By experiment, one obtains for Fe0.717Al0.283 (16 wt% Al) a Curie temperature of 450 °C.

By experiment, one obtains for YFeO3 (perovskite, parasitic (weak) ferromagnetism) a Curie temperature of 375 °C.

By experiment, one obtains for Ni0.799Fe0.170Mo0.031 (79 wt% Ni, 5 wt% Mo supermalloy) a Curie temperature of 400 °C.

Measurements on Fe2O3 (powder, γ) yield a Curie temperature of 585 °C.

By experiment, one obtains for Pr0.3Tb0.7Fe1.8Mn0.1 (Fd-3m, MgCu2 type cubic Laves, melt-spun ribbon annealed at 500 C) a Curie temperature of 366 °C.

Measurements on Fe (99.99% pure) yield a Curie temperature of 768 °C.

By experiment, one obtains for Pr2Fe17 a Curie temperature of 9 °C.

By experiment, one obtains for Fe50Co50 a Curie temperature of 930 °C.